Experimental results

CrCl3 (ferromagnetic layers, weak antiferromagnetic interlayer coupling) by measurement -> magnetic order antiferromagnetic
NiPS3 (C2/m, zigzag-chain spin arrangement) by measurement -> magnetic order antiferromagnetic
Tb1.2Mo6S8 (rhombohedral) by measurement -> magnetic order antiferromagnetic
LaMnO3 (perovskite, canted) by measurement -> magnetic order antiferromagnetic
FeF3 (hexagonal tungsten bronze, noncollinear, three sublattices) by measurement -> magnetic order antiferromagnetic
Cu2MnGa (Heusler, ordered Fe3Al type) by measurement -> magnetic order ferromagnetic
GdCu2 (spiral or helical, 4.2 K) by measurement -> magnetic order antiferromagnetic
MnAl by measurement -> magnetic order ferromagnetic
BiFeO3 (incommensurate spin cycloid, bulk) by measurement -> magnetic order antiferromagnetic
DyFe3(BO3)4 (P3121) by measurement -> magnetic order antiferromagnetic
HoIr4B4 (P42/nmc, CeCo4B4 type) by measurement -> magnetic order antiferromagnetic
TbCoSi2 (Cmcm, CeNiSi2 type) by measurement -> magnetic order antiferromagnetic